- TiC (ceramic, 100 g load, combustion synthesised and dynamically compacted, 95% dense): Knoop hardness (measured) 26.7 GPa